Q: What bulk modulus has been measured for AlSb?
A: 58.1 GPa.

Task: give the experimental result for Cu (fcc, commercial purity).
Answer: bulk modulus 130 GPa

Task: give the experimental result for MnTiO3 (R3c, LiNbO3 type, MnTiO3 II).
Answer: bulk modulus 158 GPa

Q: What bulk modulus has been measured for NbIr (CuAu type)?
A: 301 GPa.

Q: What bulk modulus has been measured for Mg3Si4O10(OH)2 (talc)?
A: 35.5 GPa.

Task: give the experimental result for Bi (298 K).
Answer: bulk modulus 32 GPa

Q: What bulk modulus has been measured for Ag (polycrystal, 293 K)?
A: 103.4 GPa.

Task: give the experimental result for Er (P63/mmc, hcp, 300 K).
Answer: bulk modulus 46.7 GPa

Task: give the experimental result for Au.
Answer: bulk modulus 180 GPa

Q: What bulk modulus has been measured for Mg (P63/mmc, hcp, derived from measured elastic constants)?
A: 35.2 GPa.

Task: give the experimental result for Ca50Mg20Cu30 (amorphous).
Answer: bulk modulus 29 GPa

Task: give the experimental result for Th (Fm-3m, fcc, 298 K).
Answer: bulk modulus 58 GPa

Task: give the experimental result for NaF (powder, B2, isothermal, high-pressure phase, extrapolated to zero pressure, derivative assumed 4).
Answer: bulk modulus 103 GPa

Task: give the experimental result for KCl0.618Br0.382 (from single-crystal elastic constants, 298 K).
Answer: bulk modulus 16.9 GPa

Task: give the experimental result for CaO (Fm-3m, NaCl type, mean cation polyhedral modulus, equals crystal's by symmetry).
Answer: bulk modulus 110 GPa

Q: What bulk modulus has been measured for SrO (isothermal, 298 K)?
A: 89.28 GPa.

Q: What bulk modulus has been measured for Ni(OH)2?
A: 88 GPa.

Q: What bulk modulus has been measured for Mg (300 K)?
A: 35.4 GPa.

Q: What bulk modulus has been measured for Ca3Al2(SiO4)3 (grossular garnet, isothermal, 1000 K)?
A: 152.3 GPa.

Task: give the experimental result for Mg0.897Si0.897Al0.206O3 (perovskite, K' fixed at 4).
Answer: bulk modulus 226 GPa

Q: What bulk modulus has been measured for KCl0.205Br0.795 (adiabatic, 523 K)?
A: 14.27 GPa.

Q: What bulk modulus has been measured for AgBr (Fm-3m, rock salt, adiabatic, from single-crystal elastic constants, 300 K)?
A: 40.5 GPa.

Task: give the experimental result for Fe3Al2(SiO4)3 (almandite garnet, isothermal).
Answer: bulk modulus 175.7 GPa

Task: give the experimental result for C6N9H3(HCl) (P63/m, graphitic ILB0, third-order Birch-Murnaghan fit up to 21 GPa).
Answer: bulk modulus 32.8 GPa